| formula | superconducting temperature [K], measured |
|---|---|
| TaV2 (P63/mmc, C14, high-temperature hexagonal modification) | 10 |
| Y2AlGe3 | 4.5 |
| SnMo6S8 (Chevrel phase) | 13 |
| K0.21TiNBr (α) | 17.2 |
| TmBa2Cu3O7 (orthorhombic 1-2-3, zero resistance) | 91.2 |
| SrPt2Sb2 (polycrystal, possible derivative of CaBe2Ge2 type, structure unresolved) | 2.1 |
| Ti0.33Zr0.67 (P63/mmc, A3) | 1.35 |
| Cs0.1WO2.9F0.1 (hexagonal, approximate) | 4.9 |
| Tl2Ba2Ca2Cu3O10 (ceramic, Tl-2223, tetragonal, diamagnetic onset, as-sintered, nominal Tl1.7Ba2Ca2.3Cu3Oz) | 122 |
| Nb3Os (Pm-3n, A15, highest reported, composition may deviate from 3:1) | 1.1 |
| V3Ga (Pm-3n, A15, bronze-processed, without added elements) | 15 |
| TlLaSrCuO5 | 37 |
| (V0.98La0.02)3Si (Pm-3n, Cr3Si type) | 15.92 |
| (Mo0.6Ru0.4)80P20 (amorphous, melt-quenched metallic glass) | 6.18 |
| NbO (Pm-3m, NbO type) | 1 |
| IrTe3 (C2) | 1.18 |